{"formula": "Mg2SiO4 (Pnma, olivine, mean over M1 and M2 octahedra, for Mg-O, 297 K)", "source": "measured", "bond length [Å]": 2.114}
{"formula": "Tl2Mo6Te6 (P63/m, Tl2Mo6Se6 type, shortest of the Mo-chalcogen distances, for Mo-Te)", "source": "measured", "bond length [Å]": 2.806}
{"formula": "SmTaO4 (C2/c, powder, monoclinic, for Ta-O)", "source": "measured", "bond length [Å]": 1.84}
{"formula": "Ca(BO2)2 (Pbcn, longest of three B-O distances, for B-O)", "source": "measured", "bond length [Å]": 1.401}
{"formula": "Si (Fd-3m, diamond, derived from lattice constant, for Si-Si)", "source": "measured", "bond length [Å]": 2.3517}
{"formula": "Ni66Y33 (amorphous, shorter of two subshells, for Ni-Y)", "source": "measured", "bond length [Å]": 2.71}
{"formula": "W (Pm-3n, A15, for W-W)", "source": "measured", "bond length [Å]": 2.519}
{"formula": "Zn3(BO3)2 (C2/c, monoclinic, Zn(3)-O(5), for Zn-O)", "source": "measured", "bond length [Å]": 1.967}
{"formula": "Na0.21Nb6Cl10.5O3 (mean, apical Cl bridging two clusters, for Nb-Cl)", "source": "measured", "bond length [Å]": 2.564}
{"formula": "KY3F10 (for Y-F)", "source": "measured", "bond length [Å]": 2.193}
{"formula": "(NH4)2Cu(SO4)2(H2O)6 (Tutton salt, Cu-O(7), long axial bond, for Cu-O, 123 K)", "source": "measured", "bond length [Å]": 2.278}
{"formula": "YBa2Cu3O7 (orthorhombic, Ba-O(4) bond, for Ba-O)", "source": "measured", "bond length [Å]": 2.8817}
{"formula": "NSSb2F11 (P21/c, terminal F, for Sb-F)", "source": "measured", "bond length [Å]": 1.86}
{"formula": "Ho (P63/mmc, hcp, for Ho-Ho)", "source": "measured", "bond length [Å]": 3.48}
{"formula": "FeO (Fm-3m, rocksalt, for Fe-O)", "source": "measured", "bond length [Å]": 2.155}
{"formula": "TmBa2Cu3O7 (Pmmm, orthorhombic, Cu(1)-O(1) bond, for Cu-O)", "source": "measured", "bond length [Å]": 1.816}
{"formula": "BaCu2P4 (Fddd, for Ba-Cu)", "source": "measured", "bond length [Å]": 3.556}
{"formula": "Ne (solid, for Ne-Ne)", "source": "measured", "bond length [Å]": 3.18}
{"formula": "NiCl2 (CdCl2 type, for Ni-Cl)", "source": "measured", "bond length [Å]": 2.43}
{"formula": "NaBH4 (Fm-3m, cubic, apparent X-ray bond length, not corrected for electron cloud displacement, for B-H, 200 K)", "source": "measured", "bond length [Å]": 1.09}
{"formula": "TiO2 (I41/amd, anatase, two longer bonds of octahedron, for Ti-O)", "source": "measured", "bond length [Å]": 1.965}
{"formula": "RbFeF4 (α, orthorhombic, mean of 6 distances, for Rb-F)", "source": "measured", "bond length [Å]": 2.78}
{"formula": "PdP2 (C2/c, PdP2 type, one of two distances, for P-P, 298 K)", "source": "measured", "bond length [Å]": 2.224}
{"formula": "CaMgSi2O6 (C2/c, diopside, Si-O(3) bond, longer, for Si-O)", "source": "measured", "bond length [Å]": 1.69}
{"formula": "InSe (R3m, rhombohedral, for In-In)", "source": "measured", "bond length [Å]": 2.77}
{"formula": "Te (hexagonal, for Te-Te)", "source": "measured", "bond length [Å]": 2.835}
{"formula": "CaMg(CO3)2 (R-3, dolomite, for Mg-O)", "source": "measured", "bond length [Å]": 2.081}
{"formula": "EuB6 (Pm-3m, CaB6 type, for Eu-B)", "source": "measured", "bond length [Å]": 3.07}
{"formula": "Li (P63/mmc, α, hcp (A3), for Li-Li, 78 K)", "source": "measured", "bond length [Å]": 3.111}
{"formula": "LaSrAlO4 (average over AlO6 octahedron, for Al-O)", "source": "measured", "bond length [Å]": 1.92}
{"formula": "MnO (NaCl type, for Mn-O)", "source": "measured", "bond length [Å]": 2.22}
{"formula": "Cu3(CO3)2(OH)2 (azurite, M1 square planar site, mean of four bonds, for Cu-O)", "source": "measured", "bond length [Å]": 1.93}